formula	Knoop hardness (lab-measured) [kgf/mm²]
CrB2	2010
Fe3C (cementite, typical value)	1020
ZnSe (polycrystal, standard CVD, 50 g load)	130
Al2O3 (R-3c, corundum, melt grown, indenter axis parallel to c, before thermal treatment, along c)	2350